According to lab measurements, Ga2O3 (C2/m, β, Ga(1)-O(1) bond, tetrahedral Ga, for Ga-O) has a bond length of 1.8 Å.
According to lab measurements, Gd(IO3)3 (average over iodate groups, for I-O) has a bond length of 1.8 Å.
According to lab measurements, Ir (fcc, for Ir-Ir, 293 K) has a bond length of 2.714 Å.
In the laboratory, Al14Gd5Si (P63/mmc, powder, Ni3Sn type, Al site shared with Si, for Gd-Al) shows a bond length of 3.08 Å.
According to lab measurements, FeTe2 (Pnnm, frohbergite, marcasite type, within Te2 group, for Te-Te) has a bond length of 2.92 Å.
In the laboratory, CaWO4 (I41/a, scheelite, longer of two Ca-O distances, for Ca-O) shows a bond length of 2.481 Å.
In the laboratory, K2CrO4 (Pnma, one of three listed Cr-O distances, for Cr-O) shows a bond length of 1.651 Å.
According to lab measurements, KLiMn2Si4O12 (norrishite, Mn3+ M2 site, mean of six bonds, for Mn-O) has a bond length of 2.037 Å.
According to lab measurements, Nb7P4 (Nb7P4 type, mC44, shortest Nb-Nb distance, for Nb-Nb) has a bond length of 2.86 Å.
In the laboratory, TcP4 (r (orthorhombic), average, P atoms with two P neighbours, for P-P) shows a bond length of 2.214 Å.
According to lab measurements, CdS (F-43m, zinc blende, for Cd-S) has a bond length of 2.52 Å.
In the laboratory, AuCN (for Au-C) shows a bond length of 1.97 Å.
In the laboratory, Bi (three nearest neighbours; three more at 3.53 A, for Bi-Bi) shows a bond length of 3.07 Å.
According to lab measurements, ZrSiO4 (I41/amd, zircon, shorter 4 of 8 bonds, for Zr-O) has a bond length of 2.129 Å.
In the laboratory, Ar (fcc, solid, zero pressure, for Ar-Ar) shows a bond length of 3.75 Å.
According to lab measurements, Cd(Hg2)2Hg3O4(CrO4)2 (P-1, Hg3-O4, mercurous dumbbell, for Hg-O) has a bond length of 2.098 Å.